{"formula": "Hg0.81Cd0.19Te (4e+14 carriers per cm³, band-edge cyclotron mass, n-type, 4.2 K)", "source": "lab-measured", "electron mass [m_e]": 0.006}
{"formula": "PbS (transverse)", "source": "lab-measured", "electron mass [m_e]": 0.08}